Values from experiment

Task: give the experimental result for VSi2 (hexagonal).
Answer: resistivity 66 μΩ cm

Task: give the experimental result for Pb (298 K).
Answer: resistivity 21.5 μΩ cm

Task: give the experimental result for HfC0.71 (298 K).
Answer: resistivity 148 μΩ cm

Q: What resistivity has been measured for Au (Fm-3m, fcc (A1), 273 K)?
A: 2.06 μΩ cm.

Task: give the experimental result for Co (printed as conductivity, 273 K).
Answer: resistivity 6.25 μΩ cm

Q: What resistivity has been measured for UN (Fm-3m, NaCl type, 293 K)?
A: 165 μΩ cm.

Q: What resistivity has been measured for W (electrical conductivity, 100 K)?
A: 1.02 μΩ cm.

Task: give the experimental result for Cu (bulk metal, 273 K).
Answer: resistivity 1.55 μΩ cm

Q: What resistivity has been measured for U (293 K)?
A: 30.86 μΩ cm.

Q: What resistivity has been measured for Pb (473 K)?
A: 36.2 μΩ cm.

Task: give the experimental result for Al (conductivity, overhead line conductor).
Answer: resistivity 2.82 μΩ cm

Q: What resistivity has been measured for Fe0.717Al0.283?
A: 153 μΩ cm.

Q: What resistivity has been measured for Be (298 K)?
A: 3.6 μΩ cm.

Q: What resistivity has been measured for TiSi2?
A: 13 μΩ cm.

Task: give the experimental result for Nb (373 K).
Answer: resistivity 17 μΩ cm

Q: What resistivity has been measured for Cu2SiTe3 (conductivity, metallic, 298 K)?
A: 2500 μΩ cm.

Q: What resistivity has been measured for Mn (γ)?
A: 40 μΩ cm.

Task: give the experimental result for Ti (ideal part, residual resistivity excluded; mean over directions, 273 K).
Answer: resistivity 42 μΩ cm

Q: What resistivity has been measured for Cs (polycrystal, 150 K)?
A: 8.43 μΩ cm.

Q: What resistivity has been measured for Pt (bulk value)?
A: 10.5 μΩ cm.

Task: give the experimental result for Na (solid at melting point, 371 K).
Answer: resistivity 6.6 μΩ cm

Q: What resistivity has been measured for Rh (1000 K)?
A: 20.8 μΩ cm.

Task: give the experimental result for Ti0.766Mo0.234 (300 K).
Answer: resistivity 97 μΩ cm

Q: What resistivity has been measured for Sr2FeMoO6 (P4/mmm, double perovskite, approximate value)?
A: 400 μΩ cm.